## GaAs (F-43m, zinc blende, for Cu, 373 to 873 K)
Experimental results
diffusion prefactor D0: 0.03 cm²/s

## Si (for Na, 1103 to 1473 K)
Experimental results
diffusion prefactor D0: 0.00165 cm²/s

## Co0.76Ti0.24 (polycrystal, Co3Ti, for Co, 1074 to 1323 K)
Experimental results
diffusion prefactor D0: 0.0037 cm²/s

## ZnFe2O4 (for Zn)
Experimental results
diffusion prefactor D0: 880 cm²/s